Values from experiment

Q: What melting point has been measured for Al2O3 (ceramic, dense alumina, approximate)?
A: 2323 K.

Q: What melting point has been measured for COCl2 (I)?
A: 145.37 K.

Q: What melting point has been measured for H2 (solid, parahydrogen, at triple point)?
A: 13.813 K.

Task: give the experimental result for LiCN.
Answer: melting point 433 K